Values from experiment

- CaAl2Si2O8 (at 589 nm, anorthite, greatest principal value): refractive index (measured) 1.6
- Ca3(PO4)2 (β, greatest principal value): refractive index (measured) 1.6
- Cr (at 248 nm): refractive index (measured) 0.85
- Na0.8Ca0.2Al1.2Si2.8O8 (at 589 nm, plagioclase (oligoclase), least principal value): refractive index (measured) 1.5
- CsAl(SO4)2(H2O)12 (at 589 nm, cubic): refractive index (measured) 1.5
- Dy(BrO3)3(H2O)9 (at 589 nm, least principal value): refractive index (measured) 1.6
- (H3O)4Ca2(UO2)2(PO4)4(H2O)5 (at 589 nm, pseudoautunite, middle principal value): refractive index (measured) 1.6
- TiO2 (film, at 600 nm, substrate at 400 C): refractive index (measured) 2.5
- Ca2V6O17(H2O)11 (at 589 nm, pascoite, middle principal value): refractive index (measured) 1.8
- UPCl10 (at 589 nm, greatest principal value): refractive index (measured) 1.7
- H2O (at 670.8 nm, ice, hexagonal, in the basal plane, 268.65 to 272.15 K): refractive index (measured) 1.3
- SiO2 (amorphous, 298 K): refractive index (measured) 1.5